Measured properties

As measured, Fe (purified) is found to have a resistivity of 10 μΩ cm.

La1.85Sr0.15CuO4 (along c, 40 K) was studied experimentally, and its resistivity equals 19000 μΩ cm.

NiSi2 (approximate) was studied experimentally, and its resistivity equals 50 μΩ cm.

As measured, RuO2 (film, biaxially textured (h00) film deposited at 700 C on IBAD-YSZ/SiO2/Si, 298 K) is found to have a resistivity of 37 μΩ cm.